Researchers measured Cu6TlSe4 (at 580 nm, sabatierite, R1 of anisotropic section) and found that its reflectance is 26.1 %.
Researchers measured Al (film, at 10600 nm, evaporated film, 298 K) and found that its reflectance is 98 %.
Researchers measured Fe2O3 (R-3c, at 589 nm, hematite, along c) and found that its reflectance is 25.1 %.
When AgBiTe2 (at 640 nm, volynskite, R2, maximum for anisotropic grain) is measured, the reflectance is 55.6 %.
When Rh (film, at 410 nm, freshly deposited film, 298 K) is measured, the reflectance is 77.9 %.
Researchers measured MnO(OH) (P21/c, at 625 nm, manganite, mean over grains, unpolarised, polished section in air) and found that its reflectance is 18.2 %.
When Na (at 413 nm) is measured, the reflectance is 92.1 %.
When VS4 (C2/c, at 640 nm, patronite, R1, minimum of anisotropic section) is measured, the reflectance is 18.8 %.
When CoFe2O4 (Fd-3m, at 633 nm, spinel) is measured, the reflectance is 22 %.
When Co (at 2000 nm) is measured, the reflectance is 72 %.
When CuFeS2 (I-42d, at 546 nm, chalcopyrite, in air, in the basal plane) is measured, the reflectance is 44.6 %.
When Cu (at 10000 nm, polished, near-normal incidence) is measured, the reflectance is 98.4 %.
Researchers measured Ag (at 10000 nm, largest of several measurements, 300 K) and found that its reflectance is 99.5 %.
When Bi4Se2S (R-3m, at 580 nm, laitakarite, R1, lower of two polarised values) is measured, the reflectance is 44.3 %.
Researchers measured Ti (film, at 555 nm, 298 K) and found that its reflectance is 55 %.
Researchers measured PbS (Fm-3m, at 650 nm, galena, natural mineral, polished section) and found that its reflectance is 43.7 %.